[measured] Li0.91Ta0.73Ti0.36O3 (ceramic, at 100 kHz, 298 K): static permittivity = 64.2
[measured] MgTa2O6 (ceramic, microwave frequency): static permittivity = 30.3
[measured] Li2SO4(H2O)1 (epsilon33 component, 298 K): static permittivity = 6.5
[measured] Si (low-frequency limit): static permittivity = 12
[measured] Ba4Sm3.733Nd5.6Ti18O54 (ceramic, at microwave frequencies): static permittivity = 83.4
[measured] Be3Al2Si6O18 (beryl, at 10 kHz, in the basal plane, 298 K): static permittivity = 7.02
[measured] Si3N4 (ceramic, at 1 MHz, sintered substrate with a few % sintering aid): static permittivity = 9
[measured] SbSI (small AC field, along a, 298 K): static permittivity = 25
[measured] PbZr0.65Ti0.35O3 (ceramic, doped with 1 mol% Nb2O5): static permittivity = 470
[measured] PtSb2 (Pa-3, pyrite, at 25.7 GHz, Te doped about 1e17 cm-3, lattice contribution, 6 to 40 K): static permittivity = 31.4
[measured] Al2O3 (ceramic, microwave frequency, dielectric resonator material): static permittivity = 9.8
[measured] Fe3B7O13I (boracite, at the Curie temperature, small step not a peak, 345.6 K): static permittivity = 19
[measured] C (Fd-3m, diamond, type I, 300 K): static permittivity = 5.87
[measured] ZnTe (F-43m, zincblende, clamped): static permittivity = 10.1
[measured] NH4H2PO4 (paraelectric, point group -42m, clamped (constant strain), along c): static permittivity = 14
[measured] Ba2NaNb5O15 (along a, 298 K): static permittivity = 244